Reported measurements

Q: What melting point has been measured for ZnS (P63mc, wurtzite)?
A: 1830 °C.

Task: give the experimental result for Na2Se.
Answer: melting point 875 °C